Measured properties

In the laboratory, BaZr0.95Y0.05O3 (ceramic, cubic perovskite, ambient or dry air, oxygen-deficient (3-delta), 373 to 1073 K) shows a linear thermal expansion coefficient of 7.8 10⁻⁶/K. According to lab measurements, Sn has a linear thermal expansion coefficient of 22.8 10⁻⁶/K.